Values from experiment

PbTe (approximate) by measurement -> band gap 0.3 eV
CdO (9.1e+18 carriers per cm³, indirect, degenerate n-type, photocurrent quantum efficiency) by measurement -> band gap 0.98 eV
Sr2Ta2O7 (powder) by measurement -> band gap 4.6 eV
Gd2O3 by measurement -> band gap 6.0 eV
InAs (extrapolated to 0 K from temperature-dependence fit, 0 K) by measurement -> band gap 0.42 eV
Si (Fd-3m, diamond, indirect, 220 K) by measurement -> band gap 1.15 eV
PbI2 (direct, 298 K) by measurement -> band gap 2.32 eV
CdGeAs2 (chalcopyrite, p-type, light polarized parallel to c-axis, photoresponse onset, 10 K) by measurement -> band gap 0.57 eV
Gd2S3 by measurement -> band gap 2.55 eV
Ga0.22In0.78Sb (ESR and optical, 300 K) by measurement -> band gap 0.22 eV
Pb3O4 (red lead) by measurement -> band gap 2.14 eV
LiI by measurement -> band gap 6.1 eV